CaTm2S4 (orthorhombic) by measurement -> unit cell a = 12.85 Å, b = 12.98 Å, c = 3.84 Å
YB12 (Fm-3m, cubic D2f) by measurement -> unit cell a = 7.5 Å